Experimental results

[experimental] Nb2O5 (T, orthorhombic, superstructure cell with long b): unit cell = c = 3.92 Å
[experimental] VH0.94 (tetragonal): unit cell = a = 3.02 Å, c = 3.36 Å
[experimental] Ag2O (P-3m1, CdI2 type (C6), high-pressure phase): unit cell = a = 3.072 Å, c = 4.941 Å
[experimental] K2SrNi(NO2)6 (J2_1 or related structure): unit cell = a = 10.49 Å
[experimental] Zr0.5Ti0.5Fe1.6Al0.4 (P63/mmc, C14 Laves): unit cell = a = 4.967 Å, c = 8.085 Å
[experimental] Fe (Im-3m, α (bcc), 298 K): unit cell = a = 2.9 Å
[experimental] MnAu2 (body-centred tetragonal): unit cell = c = 8.75 Å
[experimental] K3In(PO4)2 (monoclinic): unit cell = a = 15.654 Å, b = 9.736 Å, c = 11.197 Å
[experimental] Li10GeP2S12 (tetragonal): unit cell = c = 12.635 Å
[experimental] (NH4)2SO4 (orthorhombic): unit cell = a = 5.982 Å, b = 10.621 Å, c = 7.776 Å
[experimental] Ca6La4(SiO4)6 (apatite): unit cell = a = 9.63 Å, c = 7.12 Å
[experimental] P (orthorhombic): unit cell = a = 3.31 Å, b = 4.38 Å, c = 10.5 Å
[experimental] Tb (orthorhombic, low-temperature phase, below 220 K): unit cell = a = 3.59 Å, b = 6.26 Å, c = 5.715 Å
[experimental] CuNd3GeS7 (hexagonal): unit cell = c = 5.77 Å
[experimental] Pb0.71Sn0.29Te (Fm-3m, NaCl structure): unit cell = a = 6.418 Å
[experimental] Co(NH3)5(H2O)SO4I (J1_1 type): unit cell = a = 10.64 Å
[experimental] NbN0.80 (P-6m2, powder, WC type, γ, low-N phase limit): unit cell = a = 2.95 Å, c = 2.772 Å
[experimental] RhAs2 (CoSb2 type): unit cell = b = 6.08 Å
[experimental] ZrRhSi (Co2P type, 298 K): unit cell = a = 6.549 Å, b = 7.459 Å, c = 3.918 Å
[experimental] Al4(OH)8Si4O10 (metahalloysite): unit cell = a = 5.15 Å, b = 8.9 Å
[experimental] SbTaO4 (orthorhombic Pna2_1): unit cell = a = 5.537 Å, b = 4.915 Å, c = 11.82 Å
[experimental] Bi25FeO40 (cubic): unit cell = a = 10.181 Å
[experimental] Cs2LiCeBr6 (Fm-3m, elpasolite (cubic K2NaAlF6 type)): unit cell = a = 11.236 Å
[experimental] Ca (Im-3m, bcc, 773 K): unit cell = a = 4.477 Å